Values from experiment

Zn0.7Mg0.3TiO3 (at microwave frequencies (GHz)) | lab-measured | static permittivity 15.7
Pb3MgNb2O9 (bulk value at 1 kHz, 298 K) | lab-measured | static permittivity 20000
Sr3ZnTa2O9 (ceramic, perovskite, microwave frequency) | lab-measured | static permittivity 28
La3Ga5SiO14 (langasite, in the basal plane) | lab-measured | static permittivity 19.62
Ba4Nd9.333Ti18O54 (ceramic, tungsten bronze, microwave frequency, commercial ceramic) | lab-measured | static permittivity 80
CaF2 (cubic, 300 K) | lab-measured | static permittivity 6.81
C (Fd-3m, diamond, at 1 MHz, 298 K) | lab-measured | static permittivity 5.7
Na0.5K0.5NbO3 (ceramic, poled, perpendicular to poling axis, constant stress, low signal, 298 K) | lab-measured | static permittivity 938
BaTiO3 (polycrystal, randomly oriented crystals, low frequency, 298 K) | lab-measured | static permittivity 1200
BaTiO3 (ceramic, poled, constant stress, perpendicular to poling axis, 298 K) | lab-measured | static permittivity 1450
GaTe (along c) | lab-measured | static permittivity 9.7
Na0.2914Bi0.2914Ba0.0372Ca0.266La0.076TiO3 (ceramic, 298 K) | lab-measured | static permittivity 710